[measured] In (along c, 298 K): linear thermal expansion coefficient = -7.5 10⁻⁶/K
[measured] WC (673 K): linear thermal expansion coefficient = 4.3 10⁻⁶/K
[measured] SiO2 (β1 tridymite, mean from room temperature, includes α-β1 transition, 298 to 390 K): linear thermal expansion coefficient = 25 10⁻⁶/K
[measured] SiC (ceramic, hot-pressed, 2% Al2O3 additive, Norton NC-203, 773 K): linear thermal expansion coefficient = 4.1 10⁻⁶/K
[measured] ThC (Fm-3m, NaCl type, 298 to 1773 K): linear thermal expansion coefficient = 5.8 10⁻⁶/K
[measured] Mo (2400 K): linear thermal expansion coefficient = 11 10⁻⁶/K
[measured] Al2O3 (R-3c, polycrystal, α, 99.5% pure commercial fibre): linear thermal expansion coefficient = 7 10⁻⁶/K
[measured] SiO2 (polycrystal, 293 K): linear thermal expansion coefficient = 10 10⁻⁶/K